Task: give the experimental result for Ga0.87Zn0.13N0.87O0.13 (powder, diffuse reflectance).
Answer: optical gap 2.6 eV

Q: What optical gap has been measured for CdTe (transmission cut-on energy, optical transmission, 300 K)?
A: 1.5 eV.

Q: What optical gap has been measured for Sn0.975Mg0.025O2 (film, direct-gap plot, spin-coated on quartz, nominal Mg content, transmission Tauc plot)?
A: 3.8 eV.

Task: give the experimental result for CuInSe2 (amorphous, film, p-type, 80 nm thick, optical transmission).
Answer: optical gap 1.2 eV

Task: give the experimental result for GaAs1.03 (amorphous, film, molecular beam deposited, As/Ga = 1.03, optical absorption, 298 K).
Answer: optical gap 1.0 eV

Q: What optical gap has been measured for Si0.78Ge0.22 (amorphous, film, hydrogenated (a-SiGe:H), Tauc plot)?
A: 1.6 eV.

Q: What optical gap has been measured for BiSBr (E parallel to c, along c)?
A: 1.9 eV.

Task: give the experimental result for SnO2 (film, crystalline conductive film, high carrier concentration).
Answer: optical gap 4.0 eV

Task: give the experimental result for BiOBr (powder, indirect, hydrothermal photocatalyst powder, UV-vis diffuse reflectance Tauc).
Answer: optical gap 2.9 eV

Q: What optical gap has been measured for TiO2 (film, indirect, sputtered at 250 W, anatase or anatase-rutile mixture, Tauc plot)?
A: 3.2 eV.

Task: give the experimental result for Si (amorphous, film, evaporated, deposited at 538 K, Tauc plot).
Answer: optical gap 1.5 eV

Q: What optical gap has been measured for Sb2Te3 (infrared transmission)?
A: 0.3 eV.

Task: give the experimental result for TiO2 (I41/amd, film, anatase, sputtered, annealed in air, 79% packing density, 25% <001> orientation, optical transmittance).
Answer: optical gap 3.3 eV

Task: give the experimental result for ZnO (film, Al-doped, sputtered in pure Ar (nitrogen series), Tauc plot).
Answer: optical gap 3.4 eV

Task: give the experimental result for BN (amorphous, film, approximate, Macfarlane-Roberts analysis, 0.6 um film deposited at 800 C from B2H6 and NH3, UV absorption edge).
Answer: optical gap 3.8 eV

Task: give the experimental result for CdS0.83Te0.17 (film, direct, co-sputtered film, Tauc plot).
Answer: optical gap 2.2 eV

Task: give the experimental result for Te (approximate; one of two optical values listed, optical absorption, 298 K).
Answer: optical gap 0.3 eV

Task: give the experimental result for CdO (film, SILAR film, bath pH 12.5, 2360 nm thick).
Answer: optical gap 2.4 eV

Task: give the experimental result for GaN0.03As0.17P0.80 (film, epitaxial layer on GaP, optical absorption).
Answer: optical gap 1.9 eV

Task: give the experimental result for Sb0.2Se0.8 (amorphous, film, Tauc gap, optical absorption, 298 K).
Answer: optical gap 1.6 eV

Task: give the experimental result for CdS (film, hexagonal, direct, 450 nm thick on quartz, transmission, 298 K).
Answer: optical gap 2.4 eV

Task: give the experimental result for Ga0.943Ge0.057N0.988 (film, 1.6e+16 carriers per cm³, wurtzite, direct Tauc plot, n-type, sputtered at 100 C, 120 W, UV-Vis Tauc plot, 298 K).
Answer: optical gap 3.1 eV

Q: What optical gap has been measured for La2S3 (I-43d, γ, Th3P4-defect structure)?
A: 2.9 eV.

Task: give the experimental result for SnO2 (P42/mnm, film, rutile, nanocrystalline film spin-coated from colloid, annealed at 185 C, optical absorption).
Answer: optical gap 3.9 eV